According to lab measurements, DyCo4B has a Curie temperature of 428 K.

In the laboratory, Rh0.4Co1.6MnSn (Fm-3m, L2_1 Heusler) shows a Curie temperature of 770 K.

According to lab measurements, (Fe0.76B0.24)96Nb4 (amorphous) has a Curie temperature of 559 K.

According to lab measurements, CdCr2Se4 (film, 1e+18 carriers per cm³, spinel, n-type epilayer on GaAs or GaP) has a Curie temperature of 132 K.

In the laboratory, CeRh3B2 shows a Curie temperature of 113 K.

In the laboratory, Tb (screw to ferromagnetic transition) shows a Curie temperature of 218 K.

In the laboratory, Cu0.3Ni0.7 (film, 23.5 nm thick film, at 1 kOe) shows a Curie temperature of 295 K.

According to lab measurements, Mn2CoAl (F-43m, film, inverse Heusler, bulk-like polycrystalline) has a Curie temperature of 720 K.

In the laboratory, Ba2Ni2Fe28O46 (X-type hexaferrite) shows a Curie temperature of 786 K.

In the laboratory, Fe2O3 (Pna21, ε, approximate) shows a Curie temperature of 480 K.

In the laboratory, SmFe10Ti2 (approximate) shows a Curie temperature of 590 K.

In the laboratory, Ga0.948Mn0.052As (film, annealed at 160 C for 2 h, 30 nm thick) shows a Curie temperature of 83 K.